compound & method & formation enthalpy [kJ/mol] \\
\hline
As2O5 (298 K) & experiment & -915.9 \\
Pb4SiO6 (298 K) & experiment & -1801 \\
Mo2S3 & experiment & -407 \\
CaHPO4 (monetite, 298 K) & experiment & -1814.4 \\
Ca3Al2Si3O12 (grossular, 298 K) & experiment & -6638.3 \\
BaF2 (cubic) & experiment & -1192 \\
Cr3C2 (298 K) & experiment & -87.86 \\
PbO (β, yellow, orthorhombic, 298.15 K) & experiment & -215.33 \\
Ta2O5 (orthorhombic, 298 K) & experiment & -2044 \\
SbF3 (298 K) & experiment & -915.9 \\
Al2O3 (298 K) & experiment & -1677 \\
VN (fcc) & experiment & -217.1 \\
CdSe (α, 298.15 K) & experiment & -146.8 \\
Pb2Bi6Te11 (298 K) & experiment & -423.6 \\
CrF2 (298 K) & experiment & -778 \\
BaHPO4 (orthorhombic) & experiment & -1818 \\
V2O3 (298 K) & experiment & -1228 \\
HfB2 (298 K) & experiment & -357.8 \\
AlOOH (diaspore, 298.15 K) & experiment & -1001.3 \\
As2O3 (arsenolite, 298.15 K) & experiment & -666.1 \\
Ag2O (cubic, 298 K) & experiment & -31 \\
MnCO3 (298.15 K) & experiment & -889.27 \\
Li2Se (298 K) & experiment & -420.1 \\
AlOOH (diaspore, 298 K) & experiment & -999 \\
Pr2(SeO3)3 (298.15 K) & experiment & -2856.8 \\
AlPO4 (298 K) & experiment & -1733 \\
Nd2(SO4)3(H2O)8 (monoclinic, 298 K) & experiment & -6382 \\
ZnGeAs2 & experiment & -73.2 \\
SrS (Fm-3m, B1, 298 K) & experiment & -468.6 \\
AmO1.5 (hexagonal, 298 K) & experiment & -845 \\
BeO (298 K) & experiment & -609.4 \\
WO2.72 (298 K) & experiment & -776.23 \\